Laboratory data

As measured, KH2PO4 (approximate) is found to have a ferroelectric Curie temperature of 123 K. KIO3 (highest of four listed transitions) was studied experimentally, and its ferroelectric Curie temperature equals 485 K. Ba2NaNb5O15 (tungsten bronze) was studied experimentally, and its ferroelectric Curie temperature equals 833 K. CuCrO2 was studied experimentally, and its ferroelectric Curie temperature equals 23.6 K. Ba0.9Ca0.1Ti2O5 (polycrystal) was studied experimentally, and its ferroelectric Curie temperature equals 685 K. As measured, BaTiO3 (cubic to tetragonal transition) is found to have a ferroelectric Curie temperature of 415 K. As measured, KH2PO4 is found to have a ferroelectric Curie temperature of 122 K. Ni3B7O13Cl was studied experimentally, and its ferroelectric Curie temperature equals 610 K.